Values from experiment

compound & method & heat of adsorption [kcal/mol] \\
\hline
Cr (differential heat, dissociative chemisorption, for H2) & experiment & 45 \\
C (powder, graphite, graphitized carbon black (Sterling MT), for n-C7H16) & experiment & 12.5 \\
Ni ((100) face, zero-coverage limit, for CO) & experiment & 30 \\
C (powder, graphite, graphitized carbon black, zero coverage, for Ar) & experiment & 2.4 \\
Ir ((110) face, bond energy relative to gaseous O atom, for O) & experiment & 91.5 \\
BN (powder, hexagonal, converted to 0 K, heterogeneous surface, for iso-C5H12) & experiment & 9.4 \\
C (graphite, graphitized carbon black, initial differential heat, approximate, for acetic acid) & experiment & 8.3 \\
Cr2O3 (largely chemisorption, for N2, 273 K) & experiment & 16 \\